Cu (for Ni, 973 to 1348 K) was studied experimentally, and its diffusion prefactor D0 equals 2.7 cm²/s.

Ag0.9584Cu0.0416 (for Ag, 1023 to 1163 K) was studied experimentally, and its diffusion prefactor D0 equals 1.8 cm²/s.

As measured, KCl (Fm-3m, NaCl type, for Cl, 803 to 1003 K) is found to have a diffusion prefactor D0 of 10 cm²/s.

Fe (γ, for P, 1523 to 1673 K) was studied experimentally, and its diffusion prefactor D0 equals 8.7 cm²/s.